Reported measurements

[measured] Fe (γ): linear thermal expansion coefficient = 23 10⁻⁶/K
[measured] Dy (hcp): linear thermal expansion coefficient = 10 10⁻⁶/K
[measured] UN (Fm-3m, NaCl type, nominal 20-1000 C mean, from bond distances, 293 to 1273 K): linear thermal expansion coefficient = 8.6 10⁻⁶/K
[measured] Sb (273 to 373 K): linear thermal expansion coefficient = 10.5 10⁻⁶/K
[measured] HfC0.90 (83 to 299 K): linear thermal expansion coefficient = 3.5 10⁻⁶/K
[measured] Ni1.04Si1.93: linear thermal expansion coefficient = 12.06 10⁻⁶/K
[measured] CsCl: linear thermal expansion coefficient = 53 10⁻⁶/K
[measured] C (Fd-3m, diamond, gem-quality, 475 K): linear thermal expansion coefficient = 2.8 10⁻⁶/K
[measured] NaF (Fm-3m, rocksalt): linear thermal expansion coefficient = 34 10⁻⁶/K
[measured] Pu (β, along perpendicular to (101), 366 to 463 K): linear thermal expansion coefficient = 18 10⁻⁶/K
[measured] TiO2 (P42/mnm, rutile, in the basal plane, 290.5 K): linear thermal expansion coefficient = 7.192 10⁻⁶/K
[measured] Cr2(MoO4)3 (orthorhombic Sc2(WO4)3 type, along c, 723 to 1073 K): linear thermal expansion coefficient = -1.738 10⁻⁶/K
[measured] Hf2Be21 (polycrystal, 300 to 922 K): linear thermal expansion coefficient = 13.9 10⁻⁶/K
[measured] Si3N4 (ceramic, β, pressureless sintered, 273 to 1273 K): linear thermal expansion coefficient = 3.4 10⁻⁶/K
[measured] Al2O3 (ceramic, cutting-tool ceramic grade): linear thermal expansion coefficient = 7 10⁻⁶/K
[measured] BaAl2Si2O8 (celsian): linear thermal expansion coefficient = 2.5 10⁻⁶/K
[measured] Hf (mean coefficient): linear thermal expansion coefficient = 5.9 10⁻⁶/K
[measured] Al6Si2O13 (ceramic, mullite, 298 to 773 K): linear thermal expansion coefficient = 3.7 10⁻⁶/K
[measured] La0.99Mg0.01Nb0.99Al0.01O4 (I41/a, tetragonal scheelite-type, average above the monoclinic-tetragonal transition; slightly oxygen-deficient (O4-delta)): linear thermal expansion coefficient = 7.8 10⁻⁶/K
[measured] Ta2O5 (crystalline material, 300 K): linear thermal expansion coefficient = 1.2 10⁻⁶/K
[measured] ZrO2 (polycrystal, anisotropic mean, 273 K): linear thermal expansion coefficient = 10 10⁻⁶/K
[measured] NaI (Fm-3m, NaCl type): linear thermal expansion coefficient = 47 10⁻⁶/K
[measured] W (polycrystal, 1800 K): linear thermal expansion coefficient = 6.07 10⁻⁶/K
[measured] LiAlSiO4 (high-eucryptite, in the basal plane): linear thermal expansion coefficient = 8 10⁻⁶/K